Measured properties

Q: What Schottky barrier for electrons has been measured for GaAs ((100) face, n-type, clean surface, with Co)?
A: 0.86 eV.

Task: give the experimental result for GaAs ((110) face, n-type, cleaved in situ, with Cr).
Answer: Schottky barrier for electrons 0.67 eV

Task: give the experimental result for In0.1Ga0.9N (film, 6e+17 carriers per cm³, n-type, Ir/Au bilayer contact, annealed at 300 C, with Ir).
Answer: Schottky barrier for electrons 1.03 eV

Task: give the experimental result for Si ((100) face, epitaxial interface, possibly 8-fold, with CoSi2).
Answer: Schottky barrier for electrons 0.78 eV

Task: give the experimental result for SiC (P63mc, (000-1) face, 4H, n-type, C face, with Ti, 300 K).
Answer: Schottky barrier for electrons 1.3 eV

Q: What Schottky barrier for electrons has been measured for ZnSe (n-type, highest reported value, with Fe, 300 K)?
A: 1.11 eV.

Q: What Schottky barrier for electrons has been measured for Si (n+ Si contact, with Al)?
A: 0.72 eV.

Q: What Schottky barrier for electrons has been measured for GaAs ((110) face, n-type, AC surface, with Ag, 300 K)?
A: 0.88 eV.

Q: What Schottky barrier for electrons has been measured for Si (n-type, zero bias, with Au, 298 K)?
A: 0.78 eV.

Q: What Schottky barrier for electrons has been measured for GaAs (with Au, 300 K)?
A: 0.9 eV.

Q: What Schottky barrier for electrons has been measured for TiO2 (film, oxide or sulphide film on metal contact, with Ti)?
A: 0.18 eV.

Q: What Schottky barrier for electrons has been measured for GaAs (n-type, with CoGa)?
A: 0.76 eV.

Q: What Schottky barrier for electrons has been measured for Si ((001) face, n-type, effective barrier height, with PtSi)?
A: 0.85 eV.

Q: What Schottky barrier for electrons has been measured for GaAs (n-type, electron beam evaporated metal, with Ru)?
A: 0.9 eV.

Q: What Schottky barrier for electrons has been measured for GaN (n-type, Ni/Au contact, approximate; high-temperature I-V and low-temperature C-V agree, with Ni)?
A: 1.1 eV.

Q: What Schottky barrier for electrons has been measured for ZnSe (n-type, highest reported value, with In, 300 K)?
A: 0.91 eV.

Task: give the experimental result for GaAs ((111) face, n-type, CE surface, with Ag, 300 K).
Answer: Schottky barrier for electrons 0.94 eV

Q: What Schottky barrier for electrons has been measured for ZnO ((000-1) face, low defect density, no plasma clean, ideality factor 1.66, with Ir)?
A: 0.54 eV.

Q: What Schottky barrier for electrons has been measured for GaP (with Al, 300 K)?
A: 1.05 eV.

Task: give the experimental result for Si (n-type, with CoSi).
Answer: Schottky barrier for electrons 0.68 eV

Task: give the experimental result for MoS2 (with Pt).
Answer: Schottky barrier for electrons 0.23 eV

Q: What Schottky barrier for electrons has been measured for InP ((110) face, n-type, clean UHV-cleaved surface, with Ag)?
A: 0.47 eV.

Q: What Schottky barrier for electrons has been measured for InP ((100) face, n-type, chemically etched surface, with Co, 300 K)?
A: 0.46 eV.

Q: What Schottky barrier for electrons has been measured for Si ((100) face, n-type, polycrystalline NiSi2, with NiSi2)?
A: 0.66 eV.

Q: What Schottky barrier for electrons has been measured for GaP (n-type, with Cr, 300 K)?
A: 1.06 eV.

Q: What Schottky barrier for electrons has been measured for GaAs (n-type, lower-barrier phase of inhomogeneous contact, etched surface with native oxide, as-deposited, with Al)?
A: 0.7 eV.

Q: What Schottky barrier for electrons has been measured for SiC (P63mc, 4H, C face, zero-field barrier, with Ti)?
A: 1.2 eV.

Task: give the experimental result for ZnO ((000-1) face, chemically cleaned, air-exposed, with Au).
Answer: Schottky barrier for electrons 0.7 eV

Q: What Schottky barrier for electrons has been measured for GaN (n-type, chemically cleaned, air-exposed, with Ti)?
A: 0.6 eV.

Q: What Schottky barrier for electrons has been measured for GaAs (n-type, NH4OH:H2O cleaned, as-deposited contact, with Cu)?
A: 0.91 eV.

Q: What Schottky barrier for electrons has been measured for SiC (n-type, highest reported value, with Pd, 300 K)?
A: 1.2 eV.

Q: What Schottky barrier for electrons has been measured for GaN ((01-10) face, UHV-cleaved surface, with Ag)?
A: 0.95 eV.